Laboratory data

According to lab measurements, SrBi2Nb2O9 has a ferroelectric Curie temperature of 420 °C.
In the laboratory, Li0.5Nb0.5Ti0.05O1.6 (Ti-doped stoichiometric LiNbO3) shows a ferroelectric Curie temperature of 1130 °C.
In the laboratory, Na0.5K0.5NbO3 (ceramic, orthorhombic perovskite) shows a ferroelectric Curie temperature of 420 °C.
In the laboratory, BaTiO3 (cubic paraelectric to tetragonal ferroelectric, approximate) shows a ferroelectric Curie temperature of 120 °C.
In the laboratory, Ca0.95Eu0.05Bi2Nb2O9 (ceramic, Aurivillius, textured 92%, TGG) shows a ferroelectric Curie temperature of 945 °C.
In the laboratory, (Na0.5Bi0.5)0.94Ba0.06TiO3 (ceramic, sintered in O2) shows a ferroelectric Curie temperature of 258 °C.
In the laboratory, Pb(Yb0.275Nb0.275Ti0.45)O3 (perovskite, Zn-doped) shows a ferroelectric Curie temperature of 325 °C.
According to lab measurements, Cd2Tl2(SO4)3 has a ferroelectric Curie temperature of -143 °C.
In the laboratory, Ba0.94Ca0.06Ti0.9Sn0.1O3 (ceramic, rhombohedral-orthorhombic-tetragonal phase boundary) shows a ferroelectric Curie temperature of 50 °C.
In the laboratory, Bi0.34Sc0.34Pb0.66Ti0.66O3 (ceramic, tetragonal perovskite) shows a ferroelectric Curie temperature of 460 °C.
According to lab measurements, LiTaO3 (corundum) has a ferroelectric Curie temperature of 665 °C.
In the laboratory, Ba0.67Sr0.33TiO3 (ceramic) shows a ferroelectric Curie temperature of 25 °C.
According to lab measurements, Ba0.97Ca0.03TiO3 (approximate, Ca on Ba site) has a ferroelectric Curie temperature of 130 °C.
According to lab measurements, Pb(Zr0.51Ti0.49)O3 (ceramic, mixed oxide, PbO precursor) has a ferroelectric Curie temperature of 397 °C.
According to lab measurements, Gd2(MoO4)3 (β, approximate; improper ferroelectric, metastable phase) has a ferroelectric Curie temperature of 160 °C.
According to lab measurements, LiTaO3 (approximate) has a ferroelectric Curie temperature of 620 °C.
In the laboratory, BaTiO3 (tetragonal perovskite, tetragonal to cubic transition, approximate) shows a ferroelectric Curie temperature of 120 °C.
In the laboratory, PbTiO3 (tetragonal, tetragonal to cubic transition) shows a ferroelectric Curie temperature of 490 °C.
According to lab measurements, Sr0.92Gd0.053Bi4Ti4O15 (Cmc21, ceramic) has a ferroelectric Curie temperature of 557 °C.
According to lab measurements, BaTiO3 (ceramic) has a ferroelectric Curie temperature of 115 °C.
In the laboratory, PbZr0.52Ti0.48O3 (perovskite) shows a ferroelectric Curie temperature of 386 °C.
According to lab measurements, PbZr0.3664Ti0.400Nb0.0764Ni0.0979W0.0597O3 (ceramic, perovskite) has a ferroelectric Curie temperature of 238 °C.
In the laboratory, BaTiO3 (P4mm, ceramic, tetragonal perovskite, at 1 kHz) shows a ferroelectric Curie temperature of 120 °C.
In the laboratory, Bi3.6Dy0.4Ti3O12 (ceramic) shows a ferroelectric Curie temperature of 588 °C.
According to lab measurements, Sr2Nb2O7 (perovskite layer structure) has a ferroelectric Curie temperature of 1340 °C.
According to lab measurements, NaH3(SeO3)2 has a ferroelectric Curie temperature of -79 °C.
In the laboratory, Li0.982Ta1.004O3 (along c) shows a ferroelectric Curie temperature of 600 °C.
In the laboratory, K0.334Na0.666NbO3 (tetragonal-cubic transition, at 10 kHz) shows a ferroelectric Curie temperature of 440 °C.
According to lab measurements, K0.5Na0.5NbO3 (ceramic, perovskite, textured, F001 96%) has a ferroelectric Curie temperature of 383 °C.
In the laboratory, LiTaO3 shows a ferroelectric Curie temperature of 600 °C.
In the laboratory, K0.5Na0.5NbO3 (ceramic, spark plasma sintered) shows a ferroelectric Curie temperature of 395 °C.
In the laboratory, Ba4Bi2Ti4Nb6O30 shows a ferroelectric Curie temperature of -31 °C.